Laboratory data

[measured] CaSO4(H2O)2: elastic constant C12 = 41 GPa
[measured] LiBr (298 K): elastic constant C12 = 18.8 GPa